Experiments find that SiC (whiskers) has a linear thermal expansion coefficient of 4 10⁻⁶/K.

Experiments find that Fe (electrolytic iron, 298 to 373 K) has a linear thermal expansion coefficient of 12 10⁻⁶/K.

Experiments find that Cu2GeS3 (high-temperature, 300 K) has a linear thermal expansion coefficient of 7.2 10⁻⁶/K.

Experiment gives SiO2 (amorphous, vitreous, mean up to the stated temperature) a linear thermal expansion coefficient of 0.55 10⁻⁶/K.

Experiment gives KNO3 (paraelectric, calcite type, in the basal plane, 423 K) a linear thermal expansion coefficient of -8.5 10⁻⁶/K.

Experiments find that Pu (Fddd, γ, mean over phase range, on heating) has a linear thermal expansion coefficient of 32 10⁻⁶/K.

Experiments find that PbWO4 (along a, 293 to 1073 K) has a linear thermal expansion coefficient of 10 10⁻⁶/K.

Experiment gives Al2O3 (ceramic, 99.7% pure, 298 to 1173 K) a linear thermal expansion coefficient of 7.7 10⁻⁶/K.

Experiments find that W (film, approximate) has a linear thermal expansion coefficient of 4.3 10⁻⁶/K.

Experiment gives Nb0.985Re0.015 (provisional smoothed values, annealed, 293 K) a linear thermal expansion coefficient of 7.2 10⁻⁶/K.

Experiment gives MgCO3 (R-3c, magnesite, along c, 298 K) a linear thermal expansion coefficient of 21 10⁻⁶/K.

Experiments find that Cu (polycrystal, 99.9% plus commercial purity, annealed, 273 to 373 K) has a linear thermal expansion coefficient of 17 10⁻⁶/K.

Experiment gives SrF2 (293 K) a linear thermal expansion coefficient of 18 10⁻⁶/K.

Experiments find that SrZrO3 (perovskite, along a, 293 to 973 K) has a linear thermal expansion coefficient of 12 10⁻⁶/K.

Experiments find that LaS (300 to 673 K) has a linear thermal expansion coefficient of 9.8 10⁻⁶/K.

Experiments find that ZrMo2O8 (trigonal, along a, 298 to 473 K) has a linear thermal expansion coefficient of -1.1 10⁻⁶/K.

Experiment gives La (polycrystal, double hcp, 500 K) a linear thermal expansion coefficient of 6.6 10⁻⁶/K.

Experiments find that K2Mg6Si6Al2O20F4 (fluorophlogopite, monoclinic, linear regression of lattice parameter, relative to 0 C, along c, 290 to 1075 K) has a linear thermal expansion coefficient of 17 10⁻⁶/K.

Experiments find that MgAl2O4 (Fd-3m, spinel, listed for 500 C comparison) has a linear thermal expansion coefficient of 7.8 10⁻⁶/K.

Experiment gives MoS2 (polycrystal, hexagonal, pellet, 95% dense, 300 to 810 K) a linear thermal expansion coefficient of 5.8 10⁻⁶/K.

Experiments find that BeO (ceramic, mean up to the upper temperature) has a linear thermal expansion coefficient of 11 10⁻⁶/K.

Experiments find that Ni (99.95% Ni and Co, 273 to 373 K) has a linear thermal expansion coefficient of 13 10⁻⁶/K.

Experiment gives Ta (at STP) a linear thermal expansion coefficient of 6.5 10⁻⁶/K.

Experiment gives ZrScW2PO12 (Pbcn, ceramic, orthorhombic, 298 to 1273 K) a linear thermal expansion coefficient of -2.7 10⁻⁶/K.